Values from experiment

By experiment, one obtains for NaNbO3 (orthorhombic antiferroelectric, to paraelectric orthorhombic Pbnm, approximate onset) a transition pressure of 8 GPa.